{"formula": "ZnS (film, at 5000 nm)", "source": "measured", "refractive index": 2.16}
{"formula": "CaMg0.82Fe0.18(CO3)2 (R-3, at 535 nm, dolomite, along c)", "source": "measured", "refractive index": 1.5149}
{"formula": "CoAl2O4 (pigment, visible light)", "source": "measured", "refractive index": 1.74}
{"formula": "As40S60 (amorphous, at 3000 nm)", "source": "measured", "refractive index": 2.415}
{"formula": "Mn9(OH)9(H2O)2(AsO3)(AsO4)2 (Pnma, at 589 nm, synadelphite, greatest principal value)", "source": "measured", "refractive index": 1.761}
{"formula": "(NH4)2H2P2O7 (P21/c, at 589 nm, γ, monoclinic, middle principal value)", "source": "measured", "refractive index": 1.521}
{"formula": "LiAlFPO4 (at 589 nm, amblygonite, middle principal value)", "source": "measured", "refractive index": 1.594}
{"formula": "Nb (at 1000 nm, crystalline bulk)", "source": "measured", "refractive index": 1.52}
{"formula": "CaSiGeAl2O8 (at 589 nm, least principal value)", "source": "measured", "refractive index": 1.608}
{"formula": "NiSO4(H2O)7 (at 589 nm, morenosite)", "source": "measured", "refractive index": 1.489}
{"formula": "HgI2 (at 656.3 nm, in the basal plane)", "source": "measured", "refractive index": 2.6}
{"formula": "Al2O3 (α, in the basal plane)", "source": "measured", "refractive index": 1.768}
{"formula": "Ni (at 640 nm, bulk sample)", "source": "measured", "refractive index": 2.189}
{"formula": "Fe2(SO4)3 (at 589 nm)", "source": "measured", "refractive index": 1.814}
{"formula": "K3Cu3FeO2(SO4)4 (at 589 nm, klyuchevskite, least principal value)", "source": "measured", "refractive index": 1.549}
{"formula": "Ca3SiO5 (alite, clinker mineral, greatest principal value)", "source": "measured", "refractive index": 1.722}
{"formula": "KAlSiO4 (at 589 nm, kaliophilite, orthorhombic, greatest principal value)", "source": "measured", "refractive index": 1.537}
{"formula": "H2Be2Ca3(PO4)4(H2O)4 (at 589 nm, least principal value)", "source": "measured", "refractive index": 1.56}
{"formula": "CuGaS2 (at 10600 nm, in the basal plane)", "source": "measured", "refractive index": 2.436}
{"formula": "Fe3(PO4)2(OH)2 (at 589 nm, barbosalite, middle principal value)", "source": "measured", "refractive index": 1.79}
{"formula": "Ca2Al2O5(H2O)6 (at 589 nm, hexagonal, in the basal plane)", "source": "measured", "refractive index": 1.52}
{"formula": "Be3Al2Si6O18 (at 589.3 nm, emerald, Cr-bearing beryl)", "source": "measured", "refractive index": 1.58}
{"formula": "Al2Si2O5(OH)4 (at 589 nm, kaolinite, single value for birefringent mineral)", "source": "measured", "refractive index": 1.56}
{"formula": "TiO2 (film, at 633 nm)", "source": "measured", "refractive index": 2.389}
{"formula": "CaWO4 (at 633 nm)", "source": "measured", "refractive index": 1.92}
{"formula": "GaP (at 4000 nm, 298 K)", "source": "measured", "refractive index": 3.014}
{"formula": "SnO2 (average index)", "source": "measured", "refractive index": 2}
{"formula": "MnO (at 589 nm)", "source": "measured", "refractive index": 2.18}
{"formula": "FeSiO3 (at 589 nm, clinoferrosilite, single value for biaxial crystal)", "source": "measured", "refractive index": 1.767}
{"formula": "PbS (extrapolated to infinite wavelength)", "source": "measured", "refractive index": 4.17}
{"formula": "CaSiO3 (at 589 nm, wollastonite-2M, greatest principal value)", "source": "measured", "refractive index": 1.632}
{"formula": "Al (film, at 590.4 nm, evaporated in ultrahigh vacuum, unoxidized, 298 K)", "source": "measured", "refractive index": 1.22}